Experimental results

| compound | activation energy of diffusion [meV], measured |
|---|---|
| Pd (polycrystal, fcc, dilute alpha-PdHx, x = 0.02-0.04, approximate, octahedral jump model, for H, 582 to 704 K) | 165 |
| Ti64Co32H89.2 (Fd-3m, E93, for H, 210 to 290 K) | 225 |
| LaNi5H6.5 (β, for H, 228 to 350 K) | 400 |
| TiCr1.9H2.85 (P63/mmc, C14, for H, 200 to 270 K) | 400 |
| Ti0.8Zr0.2CrMnH3 (P63/mmc, C14, for H, 230 to 360 K) | 220 |
| TiCr1.8H0.55 (C15, from proton NMR jump rates, T1rho above minimum, for H) | 190 |
| ZrMn2H3.4 (P63/mmc, C14, for H, 160 to 400 K) | 160 |
| LiNi0.333Co0.333Mn0.333O2 (approximate, from Arrhenius fit of Li-ion hopping rate, for Li) | 100 |
| LaNi3.8Al1.2H4.04 (for H) | 450 |
| Nb (low-temperature branch, below 250 K, for H) | 68 |
| TiCr1.8H0.55 (Fd-3m, C15, for H, 190 to 280 K) | 190 |
| LaNi5.03H4.95 (β, for H, 215 to 301 K) | 170 |
| Ti64Co24Fe8H87.2 (Fd-3m, E93, for H, 210 to 290 K) | 281 |
| Mg2NiH0.22 (α, for H, 300 to 400 K) | 275 |
| TiFeH1.03 (β, for H, 350 to 413 K) | 330 |
| TiFeH (for H) | 330 |